KF (140 K) was studied experimentally, and its density equals 2.6 g/cm³.
As measured, LiClO4 (orthorhombic, 293 K) is found to have a density of 2.4 g/cm³.
NaK3Sn3Se8 (tetragonal) was studied experimentally, and its density equals 4.2 g/cm³.
LiIO3 was studied experimentally, and its density equals 4.5 g/cm³.
As measured, CaSiO3 (perovskite) is found to have a density of 4.2 g/cm³.
As measured, ThB6 is found to have a density of 7.1 g/cm³.
Mg3(BO3)2 (kotoite) was studied experimentally, and its density equals 3 g/cm³.
As measured, ErBr3 is found to have a density of 4.9 g/cm³.
As measured, Ho (hexagonal close packed, 293 K) is found to have a density of 8.8 g/cm³.
Cr7C3 (hexagonal, theoretical density) was studied experimentally, and its density equals 6.9 g/cm³.
SrFe9Al3O19 (powder, M-type hexaferrite) was studied experimentally, and its density equals 4.8 g/cm³.
Cu2MnSnS4 (tetragonal) was studied experimentally, and its density equals 4.3 g/cm³.
As measured, P (black, 293 K) is found to have a density of 2.7 g/cm³.
BaZnFe17O27 (P63/mmc, W-type hexaferrite, X-ray density) was studied experimentally, and its density equals 5.3 g/cm³.
As measured, ZnSO4(H2O)6 (C2/c, monoclinic) is found to have a density of 2.1 g/cm³.
As measured, CsAl(SO4)2(H2O)12 (alum) is found to have a density of 2 g/cm³.
ReCl5 (P21/c, monoclinic) was studied experimentally, and its density equals 3.9 g/cm³.
Cr (approximate average value, 277 K) was studied experimentally, and its density equals 7.1 g/cm³.
NaNiFe2(AsO4)3 (P21/c) was studied experimentally, and its density equals 3.4 g/cm³.
SiO2 (coesite, 298 K) was studied experimentally, and its density equals 2.9 g/cm³.
Fe3P (I-4, Fe3P type) was studied experimentally, and its density equals 7.1 g/cm³.
NiFe2O4 (spinel, X-ray density) was studied experimentally, and its density equals 5.4 g/cm³.
As measured, NaHS (298 K) is found to have a density of 1.8 g/cm³.
NiCO3 was studied experimentally, and its density equals 4.4 g/cm³.